Values from experiment

MoSe2 by measurement -> refractive index 4.22
CsH2AsO4 (at 694.3 nm, along c, 298 K) by measurement -> refractive index 1.5429
TlNO3 (at 589 nm, orthorhombic, middle principal value) by measurement -> refractive index 1.862
CaUO2(CO3)2(H2O)5 (at 589 nm, greatest principal value) by measurement -> refractive index 1.697
K2Al3H4(PO4)5(H2O)11 (at 589 nm, middle principal value) by measurement -> refractive index 1.51
As2S3 (amorphous, infrared) by measurement -> refractive index 2.4
FeO (Fm-3m, at 589 nm, wüstite, actual composition about Fe0.95O) by measurement -> refractive index 2.32
NH4H2PO4 (at 589 nm, tetragonal, anisotropic crystal) by measurement -> refractive index 1.5246
Cu2Pb5(SO4)3(CO3)(OH)6 (at 589 nm, caledonite, least principal value) by measurement -> refractive index 1.818
NaCl (at 700 nm) by measurement -> refractive index 1.5388
La4(SiO4)3 (at 589 nm, middle principal value) by measurement -> refractive index 1.852
GeO2 (film, plasma-deposited) by measurement -> refractive index 1.582